Values from experiment

When Tb4La (R-3m) is measured, the magnetic order is antiferromagnetic.

Researchers measured Co(ReO4)2 (P-3m1, powder) and found that its magnetic order is ferromagnetic.

When Fe3Si2O5(OH)4 (powder, greenalite, natural mineral, ideal formula, moments in sheet planes) is measured, the magnetic order is antiferromagnetic.

Researchers measured Zn0.98Fe0.02O (powder, room-temperature ferromagnetism, solid-state reaction sample, 298 K) and found that its magnetic order is ferromagnetic.